composition & method & heat capacity [J/(mol K)] \\
\hline
C (graphite, 273 K) & experiment & 7.69 \\